Experimental results

- MnSO4: melting point (experimental) 1030 °C
- UB2 (congruent): melting point (experimental) 2385 °C
- Rb: melting point (experimental) 38.5 °C
- K2MnCl4 (incongruent): melting point (experimental) 452 °C